Laboratory data

## HIO3 (at 640 nm, α, middle principal value, 293 K)
Measured results
refractive index: 1.9589

## NaAlSi3O8 (at 589 nm, middle principal value)
Measured results
refractive index: 1.5314

## Si (Fd-3m, at 5000 nm, diamond)
Measured results
refractive index: 3.4223

## Na3Co(NO2)6
Measured results
refractive index: 1.787

## NH4B5O8(H2O)4 (Aea2, at 589 nm, middle principal value)
Measured results
refractive index: 1.436

## Au (at 750 nm)
Measured results
refractive index: 0.16

## Pb5(PO4)3Cl (at 589 nm, pyromorphite, single listed index of anisotropic mineral)
Measured results
refractive index: 2.06

## Au (at 500 nm)
Measured results
refractive index: 0.86

## Si3N4 (amorphous, at 436 nm)
Measured results
refractive index: 2.06

## K2Al2(SO4)4 (at 589 nm, only one index listed)
Measured results
refractive index: 1.545

## KH2PO4 (at 366.288 nm, in the basal plane)
Measured results
refractive index: 1.5291

## Ni (at 635.8 nm)
Measured results
refractive index: 1.98